Measured properties

According to lab measurements, HgSe has an ionisation energy of 5.8 eV.

According to lab measurements, CuO (film, anodic passive layer on Cu, photoelectric threshold) has an ionisation energy of 4.6 eV.

According to lab measurements, GaAs ((100) face, c(4x4) reconstructed surface) has an ionisation energy of 5.3 eV.

In the laboratory, MgO (Fm-3m, (100) face, rock-salt) shows an ionisation energy of 6.7 eV.

According to lab measurements, CuI has an ionisation energy of 5.2 eV.

In the laboratory, GaAs ((100) face, 4x6 reconstruction) shows an ionisation energy of 5 eV.

According to lab measurements, ZnO has an ionisation energy of 7.9 eV.

In the laboratory, GaAs ((-1-1-1) face, ion bombarded and annealed surface) shows an ionisation energy of 5.3 eV.

In the laboratory, Si ((111) face, 2x1 reconstruction) shows an ionisation energy of 5.2 eV.

In the laboratory, Si (cleaved surface, high-resistivity range) shows an ionisation energy of 5.2 eV.

According to lab measurements, PbTe has an ionisation energy of 4.9 eV.